Values from experiment

Experiments find that Na0.74K0.26AlSi2.20O6.40(H2O)2.39 (merlinoite, 298.15 K) has a standard entropy of 359 J/(mol K). Experiments find that LiCl (298 K) has a standard entropy of 58 J/(mol K). Experiments find that As2S3 (monoclinic, 298 K) has a standard entropy of 163.6 J/(mol K). Experiment gives MgSO4(H2O)1 (monoclinic, 298 K) a standard entropy of 126 J/(mol K).